formula, source, unit cell
"Fe (γ, cF4, high-temperature phase)", experimental, a = 3.65 Å
"Pt5Zn21 (γ1, γ-brass, low-temperature phase)", experimental, a = 18.12 Å